Reported measurements

In the laboratory, As2O3 (298 K) shows a formation enthalpy of -156.4 kcal/mol.

According to lab measurements, CoSe (precipitated) has a formation enthalpy of -13.9 kcal/mol.

In the laboratory, WO2 (monoclinic) shows a formation enthalpy of -137 kcal/mol.

In the laboratory, Pb2SiO4 (298 K) shows a formation enthalpy of -312.7 kcal/mol.

In the laboratory, CrN (cubic, 298 K) shows a formation enthalpy of -29.8 kcal/mol.

According to lab measurements, KIO3 (298 K) has a formation enthalpy of -121.69 kcal/mol.

In the laboratory, Ag2CrO4 (298 K) shows a formation enthalpy of -172.4 kcal/mol.

In the laboratory, CrCl3 (298 K) shows a formation enthalpy of -132.5 kcal/mol.